[experimental] In0.58Ga0.42As0.9P0.1 (F-43m, zinc blende, direct, on InP, 300 K): band gap = 0.8 eV
[experimental] ZnS (F-43m, sphalerite, 0 K): band gap = 3.7 eV
[experimental] BaMg3SiN4 (P-1, approximate): band gap = 4.0 eV
[experimental] SiC (cubic, 300 K): band gap = 2.39 eV
[experimental] SiC (P63mc, 4H, indirect, approximate value): band gap = 3.26 eV
[experimental] Cs2AgBiCl6 (double perovskite, indirect): band gap = 2.77 eV
[experimental] SiC (α): band gap = 2.98 eV
[experimental] ZnTe (F-43m, zinc blende): band gap = 2.38 eV
[experimental] SbSeI: band gap = 1.7 eV
[experimental] InAs (direct, approximate, 300 K): band gap = 0.36 eV
[experimental] In2O3 (indirect): band gap = 2.8 eV
[experimental] C (Fd-3m, diamond, CVD): band gap = 5.5 eV
[experimental] ZnSe (extrapolated to 0 K, Varshni fit, 0 K): band gap = 2.83 eV
[experimental] Cs2Nb4O11 (powder): band gap = 3.7 eV
[experimental] Na2HgSn2Se6 (tetragonal): band gap = 1.83 eV
[experimental] CrI3 (bulk, approximate): band gap = 1.2 eV
[experimental] NiO (p-type): band gap = 3.31 eV
[experimental] SiC (4H, 300 K): band gap = 3.26 eV
[experimental] Bi4Ti3O12 (electrospun nanofibres): band gap = 3.0 eV
[experimental] PbCrO4: band gap = 2.3 eV
[experimental] CuGaSe2 (film, chalcopyrite, spray-pyrolysed): band gap = 1.5 eV
[experimental] SiC (3C, 77 K): band gap = 2.4 eV
[experimental] CuWO4: band gap = 2.3 eV
[experimental] Cd3P2: band gap = 0.55 eV
[experimental] ZnGe(As0.9P0.1)2 (film, chalcopyrite, epitaxial, lattice matched to GaAs): band gap = 1.23 eV
[experimental] Cu4SnS4: band gap = 0.92 eV
[experimental] Ga0.69In0.31As (polycrystal, direct, n = 5e16 to 2.5e18 cm-3, photoconductivity, 100 K): band gap = 1.02 eV
[experimental] Ga0.57In0.43P (direct, electroreflectance, 300 K): band gap = 2.04 eV
[experimental] Sb2S3 (photoconductivity): band gap = 1.55 eV
[experimental] GaAs (F-43m, zincblende, low temperature): band gap = 1.52 eV
[experimental] CdTe (77 K): band gap = 1.6 eV
[experimental] FeAs2 (Pnnm, marcasite/loellingite type, thermal gap, from slope Eg/2kT, intrinsic above 170 K, resistivity vs temperature): band gap = 0.22 eV